Laboratory data

Experiment gives Al2O3 (ceramic, 99.5 wt% commercial sintered alumina, specific density 3.89) a Knoop hardness of 14.4 GPa. Experiment gives B4C a Knoop hardness of 27 GPa. Experiments find that SiC (ceramic, 6H, hot-pressed SiC-N grade, minor sintering additives, about 0.6 wt% O, 298 K) has a Knoop hardness of 20 GPa. Experiment gives SiC (ceramic, 500 g load, mixed 4H/6H, powder with 1.69 wt% O) a Knoop hardness of 22.96 GPa. Experiments find that GaN (film, hexagonal, as-grown, plateau value at higher loads) has a Knoop hardness of 14.6 GPa. Experiments find that Al6Si2O13 (ceramic, mullite, grain-growth annealed (M-75), load 5.88 N) has a Knoop hardness of 10.2 GPa. Experiment gives SiC (100 gm load, approximate average over grain sizes, 298 K) a Knoop hardness of 37 GPa. Experiments find that LiTaO3 ((11-20) face, long edge of indenter along [0001], along c, 298 K) has a Knoop hardness of 9.2 GPa. Experiment gives PrB6 (polycrystal, load 980 mN) a Knoop hardness of 20.59 GPa. Experiments find that BeO (hexagonal) has a Knoop hardness of 14.7 GPa. Experiments find that SiC (approximate guide value, abrasive grain) has a Knoop hardness of 25 GPa. Experiment gives MgAl2O4 (Fd-3m, ceramic, spinel, approximate, transparent ceramic) a Knoop hardness of 12 GPa. Experiment gives InAs a Knoop hardness of 3.8 GPa. Experiment gives AlN (ceramic) a Knoop hardness of 11.8 GPa. Experiments find that C (Fd-3m, diamond) has a Knoop hardness of 70 GPa. Experiment gives SiC a Knoop hardness of 30 GPa. Experiment gives Si ((111) face, unimplanted, load 0.245 N) a Knoop hardness of 8.41 GPa. Experiments find that Be2C (Fm-3m, CaF2 type) has a Knoop hardness of 23.63 GPa. Experiment gives GaN (F-43m, film, zincblende, film on (001) Si, substrate contribution removed by deconvolution) a Knoop hardness of 11.6 GPa. Experiments find that TiC (Fm-3m, (001) face, rocksalt, along [100], 298 K) has a Knoop hardness of 20.01 GPa. Experiment gives Y2O3 a Knoop hardness of 7.2 GPa. Experiments find that TiC (1 kgf load, 1273 K) has a Knoop hardness of 2.4 GPa. Experiments find that Si3N4 has a Knoop hardness of 15 GPa. Experiments find that LaB6 ((100) face, load 490 mN, along [010]) has a Knoop hardness of 24.03 GPa. Experiment gives Al2O3 (500 gm load, approximate average over grain sizes, 298 K) a Knoop hardness of 18 GPa. Experiment gives SiC (ceramic, 6H, commercial SiC-N, 0.17 wt% N, 0.56 wt% O) a Knoop hardness of 20.3 GPa. Experiments find that SiO2 (α) has a Knoop hardness of 8.2 GPa. Experiments find that GaSb has a Knoop hardness of 4.4 GPa. Experiment gives ZrC a Knoop hardness of 25.5 GPa. Experiment gives MnO (Fm-3m, NaCl structure, minimum over indenter orientations and crystal faces) a Knoop hardness of 2.52 GPa. Experiments find that C (Fd-3m, diamond) has a Knoop hardness of 75.75 GPa. Experiments find that HfN (cubic) has a Knoop hardness of 15.7 GPa.